Measured properties

Task: give the experimental result for UIn3 (Pm-3m, AuCu3 type, given as U-U distance).
Answer: unit cell a = 4.61 Å

Q: What unit cell has been measured for K(VO2)(HPO4)?
A: a = 6.755 Å, b = 9.103 Å, c = 17.081 Å.

Task: give the experimental result for YS (Fm-3m, NaCl type).
Answer: unit cell a = 5.496 Å

Q: What unit cell has been measured for Ti0.85Tc0.15 (Im-3m, bcc (β), as-cast)?
A: a = 3.221 Å.

Task: give the experimental result for YBa2Cu3O7.3 (P4/mmm, ceramic, tetragonal, tentative oxygen content, small BaCO3 impurity, 298 K).
Answer: unit cell a = 3.866 Å, c = 11.601 Å

Task: give the experimental result for LiHo9(SiO4)6O2 (P63/m, powder, apatite).
Answer: unit cell a = 9.337 Å, c = 6.736 Å

Task: give the experimental result for Na2Mg(SO4)2(H2O)5 (konyaite).
Answer: unit cell a = 5.784 Å, b = 24.026 Å, c = 8.066 Å

Task: give the experimental result for Sr4Nd6(SiO4)6(OH)2 (P63/m, apatite).
Answer: unit cell a = 9.62 Å, c = 7.1 Å

Task: give the experimental result for Al2O3 (γ (cubic)).
Answer: unit cell a = 7.8 Å

Task: give the experimental result for Ta (bcc, bulk).
Answer: unit cell a = 3.3 Å

Q: What unit cell has been measured for CaPd2P2 (I4/mmm, powder, ThCr2Si2 type)?
A: c = 9.659 Å.

Task: give the experimental result for BaI2(H2O)2.
Answer: unit cell a = 11.089 Å, b = 7.634 Å, c = 8.656 Å

Task: give the experimental result for Pb2Sb2O7 (Fd-3m, cubic E8_1).
Answer: unit cell a = 10.4 Å

Task: give the experimental result for Ba0.7Sr0.3TiO3 (P4mm, powder, tetragonal, nanocrystalline, calcined at 800 C, 298 K).
Answer: unit cell c = 4.008 Å

Task: give the experimental result for DyCo5.5Ga6.5 (I4/mmm, ThMn12 type).
Answer: unit cell a = 8.434 Å, c = 5.072 Å

Q: What unit cell has been measured for SiS2 (SiS2 type (oI12))?
A: a = 9.57 Å, b = 5.61 Å, c = 5.54 Å.